According to lab measurements, Fe67Co18B14Si (amorphous, saturation induction) has a saturation magnetisation of 1.8 T.
According to lab measurements, Y3Fe3.95Sc0.25Ga0.8O12 (film) has a saturation magnetisation of 0.062 T.
According to lab measurements, MnFe2O4 (spinel, 298 K) has a saturation magnetisation of 0.5 T.
In the laboratory, NiFe2O4 (0 K) shows a saturation magnetisation of 0.38 T.
According to lab measurements, Fe (commercial iron, 0.2 wt% impurity) has a saturation magnetisation of 2.158 T.
In the laboratory, CuFe2O4 (film, spinel, as-sputtered in 75% Ar + 25% O2, 12 mTorr, along in film plane, 298 K) shows a saturation magnetisation of 0.266 T.
In the laboratory, BaFe18O27 (W-type hexaferrite, 300 K) shows a saturation magnetisation of 0.522 T.
According to lab measurements, Fe0.717Al0.283 (84Fe-16Al by weight) has a saturation magnetisation of 0.8 T.
In the laboratory, Fe80B20 (amorphous, Metglas, 293 K) shows a saturation magnetisation of 1.6 T.
According to lab measurements, Co (hcp, 298 K) has a saturation magnetisation of 1.82 T.
In the laboratory, MnAl shows a saturation magnetisation of 0.704 T.
In the laboratory, Gd2Fe14B (300 K) shows a saturation magnetisation of 0.89 T.
In the laboratory, FePt (P4/mmm, film, L1_0, approximate, nearly constant across Fe(Pd,Pt) series, order degree about 0.8) shows a saturation magnetisation of 1.508 T.
In the laboratory, Fe0.22Ni0.78 (saturation flux density, 300 K) shows a saturation magnetisation of 1.08 T.
In the laboratory, Bi0.2Ca2.8Fe3.6V1.4O12 (garnet, 293 K) shows a saturation magnetisation of 0.063 T.
In the laboratory, Y2.55Bi0.45Fe4.51Al0.49O12 (film) shows a saturation magnetisation of 0.141 T.
According to lab measurements, Li0.5Fe1.5O4 (spinel, 300 K) has a saturation magnetisation of 0.39 T.
In the laboratory, Co0.88Cr0.12 (P63/mmc, film, hcp) shows a saturation magnetisation of 1.508 T.
In the laboratory, Co65Fe15B20 (298 K) shows a saturation magnetisation of 1.29 T.
According to lab measurements, Fe3O4 (magnetite) has a saturation magnetisation of 0.598 T.
According to lab measurements, Fe0.51Ni0.49 (nominal 50% Ni by weight) has a saturation magnetisation of 1.5 T.
In the laboratory, Fe3O4 (inverse spinel, magnetic polarization, compared with 0 K value) shows a saturation magnetisation of 0.6 T.
According to lab measurements, BaNi2Al1.46Fe14.14O27 (P63/mmc, ceramic, W-type hexagonal ferrite) has a saturation magnetisation of 0.207 T.
According to lab measurements, Fe2O3 (spinel, cation-deficient spinel, varies with heat treatment and atmosphere) has a saturation magnetisation of 0.524 T.